Reported measurements

compound	resistivity (measured) [μΩ cm]
Ru (300 K)	7.09
Au0.8294Pd0.1706 (293 K)	8.17
Cu (293 K)	1.72
U0.994Th0.006Be13 (polycrystal, 4.2 K)	170
Fe (pure, annealed, 293 K)	9.71
Au0.99Pt0.01 (1 at.% impurity dissolved in Au)	3.3
Pb (average value)	21.9
Ni0.69Fe0.31 (fcc, nominal composition, guide value)	20
Ni0.743Cr0.215Al0.042 (annealed 400 C 1 h, nominal composition converted from wt%)	112.2
ZrGe2 (polycrystal, hot-pressed)	126
TiSi2 (along b, 293 K)	10
Fe0.259Ni0.741 (303 K)	18.9
Ag (Fm-3m, fcc, bulk, 99.999% pure or purer, 500 K)	2.875
Ce (Im-3m, δ, bcc, 1041 K)	123
Rh (273 K)	4.1
Cs (bcc, 273 K)	18.8
TiN (film, reactively sputtered, -100 V substrate bias)	36
Pd (371.65 K)	13.79
Nd (polycrystal, 1183 K)	138
Cu (polycrystal, annealed strip, 293 K)	1.68
ZrC (approximate, 3073 K)	235
Ni2Si (film, approximate, silicide formed at 280-350 C)	34
Ni (573.2 K)	23.1
MoSi2 (tetragonal, 1373 K)	193